Another example is ZnS0.5Te0.5, with a bandgap of 2.36 eV.

How wide is the bandgap in Ag₂ZnSiS₄? It's about 3.28 eV.

The bandgap in BaZnGeSe₄ amounts to approximately 2.46 eV.

AuZn has a bandgap of 0 eV. It is a metal.